Values from experiment

[experimental] YVO4 (tetragonal): density = 4.23 g/cm³
[experimental] CrB4 (orthorhombic): density = 4.25 g/cm³